Measured properties

Task: give the experimental result for Li0.5Fe1.5GaO4 (spinel).
Answer: unit cell a = 8.286 Å

Q: What unit cell has been measured for CaCd2 (P63/mmc, C14)?
A: a = 5.993 Å, c = 9.654 Å.

Q: What unit cell has been measured for TiS2 (C6)?
A: a = 3.397 Å, c = 5.691 Å.

Q: What unit cell has been measured for Ni10P3Sn (T1, Ni10P3Sn type, annealed at 850 C, multiphase sample)?
A: c = 9.621 Å.